Laboratory data

Task: give the experimental result for Ga0.47In0.53As (with InP, Ga0.47In0.53As's edge is higher).
Answer: size of the valence band offset 0.43 eV

Task: give the experimental result for Al2O3 (film, (100) face, ALD film on S-passivated n-GaAs, with GaAs, GaAs's edge is higher).
Answer: size of the valence band offset 3.12 eV

Q: What size of the valence band offset has been measured for Si3N4 (amorphous, film, (001) face, face is that of the Si substrate, with Si)?
A: 1.78 eV.

Q: What size of the valence band offset has been measured for GaAs0.51Sb0.49 (approximate value, staggered type-II, with InP, GaAs0.51Sb0.49's edge is higher)?
A: 0.78 eV.

Q: What size of the valence band offset has been measured for InAs ((001) face, with AlSb, AlSb's edge is higher)?
A: 0.18 eV.

Task: give the experimental result for Ge ((001) face, Ge grown on GaAs(001), with GaAs).
Answer: size of the valence band offset 0.54 eV

Q: What size of the valence band offset has been measured for GaSb (with InAs0.95Sb0.05)?
A: 0.67 eV.

Task: give the experimental result for ZnTe (approximate value, with ZnSe).
Answer: size of the valence band offset 0.8 eV

Q: What size of the valence band offset has been measured for Al2O3 (film, MBE film, with Al0.3Ga0.7N, Al0.3Ga0.7N's edge is higher)?
A: 0.8 eV.

Q: What size of the valence band offset has been measured for Si (amorphous SiO2 film on Si, with SiO2, Si's edge is higher)?
A: 4.4 eV.

Q: What size of the valence band offset has been measured for GaAs (GaAs/AlAs superlattice, approximate, with AlAs, GaAs's edge is higher)?
A: 0.55 eV.

Task: give the experimental result for GaSb ((110) face, amorphous Ge on GaSb(110), staggered gaps, with Ge, Ge's edge is higher).
Answer: size of the valence band offset 0.2 eV

Task: give the experimental result for SiC (P63mc, 6H, with SiO2, SiC's edge is higher).
Answer: size of the valence band offset 2.9 eV

Q: What size of the valence band offset has been measured for Lu2O3 (film, with Si, Si's edge is higher)?
A: 3 eV.

Task: give the experimental result for ZnSe ((110) face, ZnSe grown on GaAs (110) at 300 C, with GaAs).
Answer: size of the valence band offset 0.96 eV

Q: What size of the valence band offset has been measured for GaP ((110) face, 4 Å Si deposited on cleaved GaP(110), with Si, Si's edge is higher)?
A: 0.6 eV.